Yttrium palladium borocarbide is a metallic conductor, and has no band gap. LiC12 is a metal, with no band gap.